Q: What unit cell has been measured for NaZn4(OH)6Cl(SO4)(H2O)6 (P-3, gordaite)?
A: a = 8.356 Å, c = 13.025 Å.

Q: What unit cell has been measured for UFeGa (P-62m, Fe2P type, along c)?
A: c = 3.903 Å.

Task: give the experimental result for Na.
Answer: unit cell a = 4.25 Å

Q: What unit cell has been measured for Cs2CuF6 (non-cubic cell, first preparation)?
A: a = 8.871 Å, b = 6.272 Å, c = 6.31 Å.

Q: What unit cell has been measured for TiO2 (TiO2(B))?
A: a = 12.179 Å, b = 3.741 Å, c = 6.525 Å.

Q: What unit cell has been measured for BiCrO3 (pseudotriclinic)?
A: a = 3.906 Å, b = 3.87 Å, c = 3.906 Å.

Q: What unit cell has been measured for La2Co1.7 (incommensurate composite structure, C2/m(α0γ), La subsystem (average) cell of modulated composite, 378 K)?
A: a = 8.478 Å, b = 4.895 Å, c = 4.335 Å.

Task: give the experimental result for KNiF3 (Pm-3m, perovskite).
Answer: unit cell a = 4.01 Å

Task: give the experimental result for CaIn2 (P63/mmc, CaIn2 type).
Answer: unit cell a = 4.895 Å, c = 7.75 Å

Task: give the experimental result for Mg2Lu (P63/mmc, MgZn2 type).
Answer: unit cell a = 5.96 Å, c = 9.71 Å

Q: What unit cell has been measured for Pb3Bi (Fm-3m, A1 (fcc))?
A: a = 4.971 Å.

Q: What unit cell has been measured for Ag (cubic, 300 K)?
A: a = 4.08 Å.

Task: give the experimental result for AgBr (Fm-3m, sodium chloride structure, 298 K).
Answer: unit cell a = 5.77 Å

Q: What unit cell has been measured for CsI (traces of 0.01% Na, 0.05% Rb)?
A: a = 4.568 Å.

Task: give the experimental result for NiFe1.8Al0.2O4 (Fd-3m, powder, spinel).
Answer: unit cell a = 8.306 Å

Task: give the experimental result for TiSi.
Answer: unit cell a = 6.492 Å, b = 3.678 Å, c = 4.97 Å